Values from experiment

Task: give the experimental result for Eu2(SO4)3 (temperature-dependent effective moment at T, not Curie-Weiss fit, for Eu, 293 K).
Answer: effective paramagnetic moment 3.53 μB